| compound | reflectance [%], lab-measured |
|---|---|
| PbAs2S4 (P21/c, at 400 nm, sartorite, R1, polished section) | 38.6 |
| CaWO4 (I41/a, scheelite, visible light) | 10 |
| Al (at 1100 nm, polished reflector surface, directional-hemispherical, 5-10 deg incidence) | 83 |
| Cr (at 1590 nm) | 68 |
| Ir (at 9380 nm) | 95.6 |
| Ag2S (at 650 nm, acanthite) | 33 |
| Ge (at 1476 nm, etched surface, near-normal incidence, 300 K) | 37.4 |
| Ni (at 200 nm, mainly polished surfaces, 298 K) | 44 |
| PbS (at 10000 nm) | 36 |
| Cu5FeS4 (at 589 nm, bornite, tetragonal) | 24.5 |
| CuNiSbS3 (P212121, at 640 nm, lapieite, R1, polished section) | 34.8 |
| SnO2 (P42/mnm, at 540 nm, cassiterite, minimum) | 11 |
| Mn3O4 (at 589 nm, hausmannite) | 16.5 |
| PbCl2 (at 23000 nm, residual-ray band) | 10.2 |
| Tl2Sb6As4S16 (Pna21, at 640 nm, pierrotite, R1, lower reflectance of polished section) | 28.6 |
| SiO2 (amorphous, at 2000 nm, smooth surface, 1 mm plate) | 4 |
| Pd11As2Te2 (Fd-3m, at 650 nm, törnroosite, natural mineral, minor Sn, Sb, Pt) | 57.45 |
| FeS2 (at 540 nm, marcasite, minimum) | 49 |
| V7S8 (P3221, at 470 nm, eliopoulosite, Ro, natural, about 6% Ni, Fe, Co, Mo for V, in the basal plane) | 34.8 |
| Al (at 8000 nm, polished, near-normal incidence) | 96.9 |
| MgAl2O4 (at 600 nm, spinel, natural mineral, mean of measurements) | 7.2 |
| Rh (at 1600 nm) | 90 |